Measured properties

Q: What resistivity has been measured for Be (total resistivity, 99.9+% pure, in the basal plane, 200 K)?
A: 1.16 μΩ cm.

Q: What resistivity has been measured for Cs (residual resistivity subtracted, 100 K)?
A: 5.6 μΩ cm.

Q: What resistivity has been measured for Tm?
A: 72 μΩ cm.

Task: give the experimental result for Pu (298 K).
Answer: resistivity 141.4 μΩ cm

Q: What resistivity has been measured for Al (conductivity, pure, 293 K)?
A: 2.71 μΩ cm.

Q: What resistivity has been measured for Nb0.5Ta0.5 (drawn wire, 300 K)?
A: 16.66 μΩ cm.

Task: give the experimental result for NiSi2 (film).
Answer: resistivity 33 μΩ cm

Q: What resistivity has been measured for VN0.93 (300 K)?
A: 66 μΩ cm.

Q: What resistivity has been measured for RuO2 (P42/mnm, rutile, 300 K)?
A: 35.2 μΩ cm.

Task: give the experimental result for Hf (273 K).
Answer: resistivity 35.7 μΩ cm

Task: give the experimental result for C16AsF5 (stage 2, in the basal plane, 300 K).
Answer: resistivity 1.59 μΩ cm

Task: give the experimental result for Mg (P63/mmc, A3, 273 K).
Answer: resistivity 4.05 μΩ cm